Experimental results

Na2SO4 (thenardite, 298 K) by measurement -> density 2.7 g/cm³
Pd13In5.25Sb3.75 (τ2, monoclinic, calculated from X-ray cell) by measurement -> density 11 g/cm³
NH4H2PO4 (printed as specific gravity) by measurement -> density 1.8 g/cm³
Nb2N (32.4 at.% N, 300 K) by measurement -> density 8.3 g/cm³
K3UF7 (α, cubic) by measurement -> density 4.1 g/cm³
FeO by measurement -> density 5.7 g/cm³
PbSO4 (anglesite, printed as specific gravity) by measurement -> density 6.4 g/cm³
Ca2.8Na0.4K0.1Al6.4Si17.7O48(H2O)15.7 (epistilbite, natural mineral, Yugawara) by measurement -> density 2.2 g/cm³
HfTiO4 by measurement -> density 7.2 g/cm³
ZnSe (300 K) by measurement -> density 5.3 g/cm³
CaPo (Fm-3m, halite type) by measurement -> density 6 g/cm³
Ni (commercially pure, annealed, 298 K) by measurement -> density 8.9 g/cm³
Li (bcc, 293 K) by measurement -> density 0.53 g/cm³
Fe2SiO4 (Pnma, fayalite, calculated from X-ray cell) by measurement -> density 4.3 g/cm³
Be (technical grade) by measurement -> density 1.8 g/cm³
CdHo2S4 (Fd-3m, spinel, experimental) by measurement -> density 5.3 g/cm³
Pu (γ, high-temperature phase) by measurement -> density 17 g/cm³
MnTe (P63/mmc, α, NiAs type, from older lattice constants) by measurement -> density 6.1 g/cm³
Pd80P20 (amorphous) by measurement -> density 10 g/cm³
NaN3 (hexagonal, 293 K) by measurement -> density 1.8 g/cm³
NaMnSi2O6 (clinopyroxene) by measurement -> density 3.5 g/cm³
Al (EC grade aluminum, 293 K) by measurement -> density 2.7 g/cm³
Pb2Hg (I4/mmm, leadamalgam, from X-ray cell) by measurement -> density 12 g/cm³
BeB6 by measurement -> density 2.4 g/cm³